Measurements on Si (A-center, for oxygen-vacancy complex) yield a defect level below the conduction band of 0.18 eV.